composition, source, bond length [Å]
"Mn3GaC (polycrystal, cubic antiperovskite, for Mn-Ga, 300 K)", experimental, 2.72
"H2SO4 (S-O to oxygen without H, for S-O)", experimental, 1.426
"In5La4S13 (Pbam, Nd4In5S13 type, average in InS4 tetrahedra, for In-S)", experimental, 2.5
"CeClH2 (R-3m, for Ce-Cl)", experimental, 2.9
Cr(NH3)6Ni(CN)5(H2O)2 (for Cr-N), experimental, 2.08
"Ba1.14Mo8O16 (Mo1-Mo2, distorted cluster, for Mo-Mo)", experimental, 2.847
"MnS (β, for Mn-S)", experimental, 2.427
"CoSO4(H2O)6 (C2/c, average, to water oxygen, for Co-O)", experimental, 2.11